Values from experiment

| formula | diffusion prefactor D0 [cm²/s], experimental |
|---|---|
| Nb (below -50 C, dilute H limit, for H) | 9e-05 |